[experimental] MoO3 (film, CVD at 200 C, as-deposited, optical absorption extrapolation): optical gap = 3.37 eV
[experimental] ZnO (amorphous, film, direct, spray-pyrolysed film from zinc acetate, Tauc plot): optical gap = 3.2 eV
[experimental] ZnO (film, e-beam evaporated at 100 or 200 °C, 002 textured, unannealed, spectroscopic ellipsometry): optical gap = 3.19 eV
[experimental] GeSe (fit to direct-transition absorption at high absorption, optical absorption, 300 K): optical gap = 1.53 eV
[experimental] As2Se2.4Te0.6 (amorphous, optical absorption edge): optical gap = 1.1 eV
[experimental] CdTm2S4 (Fd-3m, spinel, approximate, optical absorption): optical gap = 2.4 eV
[experimental] CdS (film, direct, air annealed, chemical bath pH 10.2, optical transmission): optical gap = 2.31 eV
[experimental] BaSn(PO4)2 (C2/m, UV absorption edge, UV-Vis absorption): optical gap = 3.65 eV
[experimental] In2O3 (film, annealed at 150 °C, polycrystalline with significant amorphous contribution, alpha^2-E plot): optical gap = 3.52 eV
[experimental] TiO2 (amorphous, film, indirect Tauc fit, spin-coated, annealed at 150 C, porous, Tauc plot): optical gap = 3.64 eV
[experimental] Rb2BaCu8Te10: optical gap = 0.28 eV
[experimental] ZnSe (film, direct, optical absorption Tauc plot): optical gap = 2.65 eV